Laboratory data

Researchers measured Ni50Mn30Ga20 (austenite, nominal composition, coincides with martensitic transition) and found that its Curie temperature is 368 K.
When NdRu4As12 (filled skutterudite) is measured, the Curie temperature is 2.3 K.
Researchers measured La2MnNiO6 (ordered perovskite) and found that its Curie temperature is 275 K.
When Cu0.55Ni0.45 (quenched, approximate) is measured, the Curie temperature is 5 K.